Reported measurements

Task: give the experimental result for MgO (approximate, infrared).
Answer: refractive index 1.69

Q: What refractive index has been measured for Al2Si2O5(OH)4 (powder, kaolin, filler grade, mean index)?
A: 1.56.